formula	unit cell (measured)
FePO4 (P6222, hexagonal)	a = 5.17 Å, c = 11.37 Å